Sr (atomisation enthalpy) was studied experimentally, and its cohesive energy equals 164 kJ/mol.

As measured, Ho (enthalpy of atomisation at 298 K, 298 K) is found to have a cohesive energy of 314 kJ/mol.

Rb (standard atomisation enthalpy) was studied experimentally, and its cohesive energy equals 86 kJ/mol.

Tc (enthalpy of atomisation) was studied experimentally, and its cohesive energy equals 660 kJ/mol.

Mo (sublimation enthalpy) was studied experimentally, and its cohesive energy equals 659 kJ/mol.

ZnSe was studied experimentally, and its cohesive energy equals 532 kJ/mol.

Mo (atomisation enthalpy) was studied experimentally, and its cohesive energy equals 658 kJ/mol.

Te (enthalpy of atomisation at 298 K, 298 K) was studied experimentally, and its cohesive energy equals 197 kJ/mol.

Fe (standard enthalpy of atomisation) was studied experimentally, and its cohesive energy equals 416 kJ/mol.

Ca (heat of atomization) was studied experimentally, and its cohesive energy equals 178 kJ/mol.

As measured, As (atomisation enthalpy at 298 K, from standard state, 298 K) is found to have a cohesive energy of 289 kJ/mol.

As measured, Zn (standard enthalpy of atomization at 298 K, 298 K) is found to have a cohesive energy of 130 kJ/mol.

Ni (standard enthalpy of vaporization to monatomic gas at 298 K, 298 K) was studied experimentally, and its cohesive energy equals 430 kJ/mol.

U (sublimation enthalpy at 298.15 K, 298.15 K) was studied experimentally, and its cohesive energy equals 533 kJ/mol.

As measured, Ar (solid) is found to have a cohesive energy of 7.7 kJ/mol.

As measured, WO3 (atomisation enthalpy at 298 K, 298 K) is found to have a cohesive energy of 2440 kJ/mol.